Values from experiment

ZnS (F-43m, zincblende, for Zn-S) | lab-measured | bond length 2.33 Å
Mo6S8 (R-3, rhombohedral, shortest intracluster distance, within Mo3 triangle, for Mo-Mo) | lab-measured | bond length 2.698 Å
IrP2 (P21/c, arsenopyrite type, anion-anion bond, for P-P, 298 K) | lab-measured | bond length 2.25 Å
NaAlSiO4 (zeolite A, mean over the SiO4 tetrahedron, for Si-O) | lab-measured | bond length 1.597 Å
Ta4SiTe4 (Pbam, shortest of several, for Ta-Te) | lab-measured | bond length 2.827 Å
YBa2Cu3O6.96 (Pmmm, powder, orthorhombic, Y-O2 bond, for Y-O, 120 K) | lab-measured | bond length 2.408 Å
KHSO4 (mercallite, mean of 9 K-O, second K site, for K-O) | lab-measured | bond length 2.82 Å
SnI2 (shortest bond, first listed Sn site, for Sn-I) | lab-measured | bond length 3 Å
Sr (Im-3m, bcc (A2), for Sr-Sr, 887 K) | lab-measured | bond length 4.218 Å
SbCl4N3 (average, dimer, for Sb-Cl) | lab-measured | bond length 2.317 Å
Ba3Al3P5 (R-3c, Ba2-P1 bond, for Ba-P) | lab-measured | bond length 3.632 Å
LaCa2Cu2GaO7 (average in-plane, approximate, for Cu-O) | lab-measured | bond length 1.92 Å